Laboratory data

Q: What unit cell has been measured for Y (P63/mmc, hexagonal close packed, average of several determinations, 298 K)?
A: a = 3.65 Å, c = 5.73 Å.

Task: give the experimental result for Ag16Sb2S11 (polybasite).
Answer: unit cell a = 26.12 Å, b = 15.08 Å, c = 23.89 Å